Measurements on CdIn2S4 (indirect, reflectivity, 300 K) yield a band gap of 2.21 eV.

Measurements on SiC (R3m, 21R, exciton energy gap, 4.2 K) yield a band gap of 2.85 eV.

Measurements on Mg2SiO4 (Pnma, forsterite, approximate value, 298 K) yield a band gap of 8.8 eV.

Measurements on AgInS2 (thermal gap, 300 K) yield a band gap of 1.9 eV.

Measurements on GaSb (F-43m, zincblende, direct, 0 K) yield a band gap of 0.81 eV.

Measurements on C (diamond, 0 K) yield a band gap of 5.4 eV.

By experiment, one obtains for ZnTe (F-43m, zincblende, 300 K) a band gap of 2.15 eV.

By experiment, one obtains for Ga2O3 (C2/m, β) a band gap of 5.0 eV.

By experiment, one obtains for CdSe (direct, n-type, approximate spectral feature position, electrolyte electroreflectance) a band gap of 1.75 eV.

Measurements on C (Fd-3m, diamond, indirect, 298 K) yield a band gap of 5.47 eV.

Measurements on Si (298 K) yield a band gap of 1.12 eV.

By experiment, one obtains for SnTe (direct, 300 K) a band gap of 0.18 eV.